{"formula": "Ag0.513Mg0.487 (for Ag, 773 to 973 K)", "source": "measured", "activation energy of diffusion [kcal/mol]": 39.7}
{"formula": "Fe (bcc, for N)", "source": "measured", "activation energy of diffusion [kcal/mol]": 18}
{"formula": "Pb (alloy initially 2 at% Sn, for Sn, 518 to 558 K)", "source": "measured", "activation energy of diffusion [kcal/mol]": 26.2}
{"formula": "InP (F-43m, zinc blende, for P, 1173 to 1273 K)", "source": "measured", "activation energy of diffusion [kcal/mol]": 130.3}
{"formula": "V (for O)", "source": "measured", "activation energy of diffusion [kcal/mol]": 27.5}
{"formula": "Pd0.75Ag0.25 (for H)", "source": "measured", "activation energy of diffusion [kcal/mol]": 7.12}
{"formula": "Ca5(PO4)3F (fluorapatite, chemical diffusion from silicate melt, direction-independent, for Sm, 1173 to 1523 K)", "source": "measured", "activation energy of diffusion [kcal/mol]": 52.2}
{"formula": "Cd (4 at% Hg, for Hg, 429 to 475 K)", "source": "measured", "activation energy of diffusion [kcal/mol]": 19.6}
{"formula": "Mg2SiO4 (Pnma, forsterite, tracer diffusivity, no anisotropy within error, for Si, 1573 to 1973 K)", "source": "measured", "activation energy of diffusion [kcal/mol]": 90}
{"formula": "Cu (infinite dilution, for Ga)", "source": "measured", "activation energy of diffusion [kcal/mol]": 45.9}
{"formula": "Fe (Im-3m, α, paramagnetic range, for Fe, 1040.65 to 1157 K)", "source": "measured", "activation energy of diffusion [kcal/mol]": 57.5}
{"formula": "Mo (annealed in vacuum, for Nb, 2173 to 2548 K)", "source": "measured", "activation energy of diffusion [kcal/mol]": 108}
{"formula": "Nb0.15Ti0.85 (polycrystal, for U, 1173 to 1673 K)", "source": "measured", "activation energy of diffusion [kcal/mol]": 48}
{"formula": "SiO2 (amorphous, approximate value for fused silica glasses, for Na, 1073 to 1373 K)", "source": "measured", "activation energy of diffusion [kcal/mol]": 20}
{"formula": "KAl3Si3O10(OH)2 (muscovite, for Ar)", "source": "measured", "activation energy of diffusion [kcal/mol]": 85}
{"formula": "Th (α, chemical diffusion, for N, 1118 to 1763 K)", "source": "measured", "activation energy of diffusion [kcal/mol]": 22.5}
{"formula": "Fe (Im-3m, α (bcc), dilute, for Cr, 1073 to 1173 K)", "source": "measured", "activation energy of diffusion [kcal/mol]": 59.9}
{"formula": "Ag0.65Au0.35 (for Ag, 903 to 1283 K)", "source": "measured", "activation energy of diffusion [kcal/mol]": 43.54}
{"formula": "Fe (α, for Cu, 1045 to 1153 K)", "source": "measured", "activation energy of diffusion [kcal/mol]": 67.8}
{"formula": "Al (for Zn, 600 to 648 K)", "source": "measured", "activation energy of diffusion [kcal/mol]": 30.8}
{"formula": "Fe (α and δ, 750-900 C and 1400-1450 C combined, for S, 1023 to 1723 K)", "source": "measured", "activation energy of diffusion [kcal/mol]": 48.4}
{"formula": "Mg (for Ag, in the basal plane, 752 to 913 K)", "source": "measured", "activation energy of diffusion [kcal/mol]": 35.4}
{"formula": "Ni0.485Al0.515 (δ, for Co, 1323 to 1623 K)", "source": "measured", "activation energy of diffusion [kcal/mol]": 59.9}
{"formula": "Li2Si3O7 (amorphous, glass, for Li, 543 to 713 K)", "source": "measured", "activation energy of diffusion [kcal/mol]": 15.3}